Measured properties

In the laboratory, Si (single donor (0/+), negative-U, approximate, for vacancy) shows a defect level above the valence band of 0.05 eV.

In the laboratory, Si (double donor, (+/++) transition, for Al interstitial) shows a defect level above the valence band of 0.17 eV.

In the laboratory, Si (double donor level (+/++), for vacancy) shows a defect level above the valence band of 0.13 eV.

In the laboratory, Si (donor, for Ag) shows a defect level above the valence band of 0.34 eV.

According to lab measurements, Ge (deep acceptor, for Co) has a defect level above the valence band of 0.25 eV.

According to lab measurements, Si (donor, substitutional, for Pt) has a defect level above the valence band of 0.32 eV.

In the laboratory, Ge (acceptor -/0, substitutional, for Fe) shows a defect level above the valence band of 0.34 eV.

In the laboratory, Si (acceptor, dilute limit, for B) shows a defect level above the valence band of 0.045 eV.